Reported measurements

Experiment gives Pt (293 K) a thermal conductivity of 72.7 W/(m K).

Experiments find that Si3N4 (ceramic, pressureless sintered, density 3.20 g/cm3) has a thermal conductivity of 14 W/(m K).

Experiment gives Al2O3 (ceramic, 99.5% pure, density 3.86 g/cm3, 298 K) a thermal conductivity of 29.3 W/(m K).

Experiment gives Yb0.18Sc1.82O3 (ceramic, 117 K) a thermal conductivity of 6.35 W/(m K).

Experiment gives Ag (Fm-3m, fcc, 293 K) a thermal conductivity of 428 W/(m K).

Experiments find that Mg2SiO4 (ceramic, forsterite) has a thermal conductivity of 7.93 W/(m K).

Experiment gives Al (173 K) a thermal conductivity of 243 W/(m K).

Experiments find that Cu6Sn5 (η, 298 K) has a thermal conductivity of 34.1 W/(m K).

Experiments find that Cu (hard-drawn wire) has a thermal conductivity of 374 W/(m K).

Experiment gives Al2SiO5 (kyanite, along b, 311 K) a thermal conductivity of 16.6 W/(m K).

Experiment gives LiF (273 K) a thermal conductivity of 10 W/(m K).

Experiment gives Ti (298 K) a thermal conductivity of 20.5 W/(m K).

Experiments find that Cd (along c, 298 K) has a thermal conductivity of 84 W/(m K).

Experiments find that BeO (ceramic, 99.5% BeO, about 92% dense) has a thermal conductivity of 208 W/(m K).

Experiment gives Bi2Te2.7Se0.3 (polycrystal, n-type, total, fine-grained, ball-milled and hot-pressed) a thermal conductivity of 1.06 W/(m K).

Experiments find that Sn (solid at melting point, 505 K) has a thermal conductivity of 59.5 W/(m K).

Experiment gives UO2 (533 K) a thermal conductivity of 5.02 W/(m K).

Experiment gives ZrO2 (1773 K) a thermal conductivity of 2.3 W/(m K).

Experiment gives SnO2 (ceramic, 98% SnO2, bulk density 6.62 g/cm3, 311 K) a thermal conductivity of 30.3 W/(m K).

Experiment gives Si3N4 (ceramic, β, reaction-bonded, post-sintered, with sintering additives, 298 K) a thermal conductivity of 142 W/(m K).

Experiments find that Sm (polycrystal, 600 K) has a thermal conductivity of 14 W/(m K).

Experiments find that PbTe (500 K) has a thermal conductivity of 1.8 W/(m K).

Experiment gives ReSi1.75 (lattice part, n-type, 300 K) a thermal conductivity of 5.5 W/(m K).

Experiments find that Hg (solid, 200 K) has a thermal conductivity of 32 W/(m K).